Researchers measured TbCoSn (for Tb, 4.2 K) and found that its ordered moment is 4.9 μB. When RbFeBr3 (P63cm, powder, collinear model, two-thirds of Fe ordered, one-third zero moment; triangular model fits equally well, for Fe, 1.7 K) is measured, the ordered moment is 2.7 μB. When Mn3GaN (Pm-3m, cubic, for Mn, 4.2 K) is measured, the ordered moment is 2.34 μB. When Mn (α, site III2, noncollinear antiferromagnetic state, Freeman-Watson form factor, for Mn) is measured, the ordered moment is 0.62 μB. Researchers measured CrUO4 (Pbcn, for Cr) and found that its ordered moment is 2.4 μB. When UAs (+--+ antiferromagnetic structure, for U, 4.2 K) is measured, the ordered moment is 2.2 μB. When Pr2Co7B3 (P6/mmm, 6i1 site, for Co, 2 K) is measured, the ordered moment is 0.6 μB. Researchers measured Co2MnSi (Fm-3m, Heusler, for Mn) and found that its ordered moment is 3.57 μB. Researchers measured Fe0.606Mn0.139Al0.255 (disordered, disordered alloy, for Mn) and found that its ordered moment is 0.7 μB. Researchers measured Mn2Pd3 (for Mn) and found that its ordered moment is 4.3 μB. When Fe2.25Mn0.75Si (B site, for Mn) is measured, the ordered moment is 2.3 μB. Researchers measured Cr2TeO6 (P42/mnm, trirutile, for Cr, in the basal plane, 4.2 K) and found that its ordered moment is 2.45 μB.